Laboratory data

When SrTiO3 ((001) face, Nb-doped n-type substrate, epitaxial SrVO3 film, with SrVO3) is measured, the Schottky barrier for electrons is 0.9 eV.

When Si ((111) face, n-type Si, tetragonal alpha-FeSi2, probably inhomogeneous contact, with FeSi2) is measured, the Schottky barrier for electrons is 0.83 eV.

When GaAs ((100) face, n-type, with Ti) is measured, the Schottky barrier for electrons is 0.83 eV.

When GaAs ((110) face, n-type, air-exposed cleaved surface, after 370 C anneal, with Ag, I-V) is measured, the Schottky barrier for electrons is 0.79 eV.